Values from experiment

## NbC (cubic, 293 K)
Lab-measured results
shear modulus: 200 GPa

## MgO (along [100], 298 K)
Lab-measured results
shear modulus: 154.6 GPa

## W (Im-3m, bcc)
Lab-measured results
shear modulus: 156 GPa

## Th (along [100])
Lab-measured results
shear modulus: 47.8 GPa